Measurements on CuFe2S3 (cubic, tetrahedral Fe2+, for Fe, 298 K) yield a quadrupole splitting of 0.2 mm/s.

By experiment, one obtains for FeCO3 (R-3c, siderite, mineral in coal, for Fe, 298 K) a quadrupole splitting of 1.8 mm/s.

Measurements on FePO4(H2O)2 (strengite, Fe3+, second sample, doublet of 35% area, for Fe) yield a quadrupole splitting of 0.55 mm/s.

Measurements on NH4SnF3 (for Sn, 80 K) yield a quadrupole splitting of 1.88 mm/s.